Measured properties

According to lab measurements, SiC (F-43m, film, 3C, 3 um epitaxial film on Si(100), 50 nm peak indentation depth, 298 K) has a nanoindentation hardness of 25 GPa.

In the laboratory, CrN (film, arc ion plated, 45% N2, N-deficient (42.6 at% N)) shows a nanoindentation hardness of 18 GPa.

In the laboratory, SiC (film, 3C, single-crystal film on Si) shows a nanoindentation hardness of 31.2 GPa.

According to lab measurements, Cu9Al4 (polycrystal, γ, 500 mN load) has a nanoindentation hardness of 7.51 GPa.

In the laboratory, Al (bulk, 2000 um thick, 298 K) shows a nanoindentation hardness of 0.38 GPa.

According to lab measurements, Hf0.44Zr0.44Ti0.12CoSb0.8Sn0.2 (polycrystal, half-Heusler, ball-milled and hot-pressed) has a nanoindentation hardness of 12.8 GPa.

According to lab measurements, Al (film, 10 um evaporated film on Cr/glass, 0.5 um indentation depth, mean of six) has a nanoindentation hardness of 0.856 GPa.

In the laboratory, SiO2 (quartz, grains in sandstone, orientation unknown, mean of fitted distribution peak, 298 K) shows a nanoindentation hardness of 14.2 GPa.